Reported measurements

compound, source, linear thermal expansion coefficient [10⁻⁶/K]
"Lu (P63/mmc, hcp, along c, 273 to 301 K)", measured, 19
"Fe (Im-3m, α (bcc), 273 to 373 K)", measured, 12
Na (table's 0-100 C range extends above melting point), measured, 71
"Ca2Mg5Si8O22(OH)2 (tremolite, along b, 297 to 973 K)", measured, 12
ZnS (Irtran-2), measured, 7.9
"Sm3S4 (I-43d, Th3P4 type)", measured, 12
LaF3 (300 K), measured, 20
"Fe0.691Pd0.309 (quenched, 373 to 473 K)", measured, 1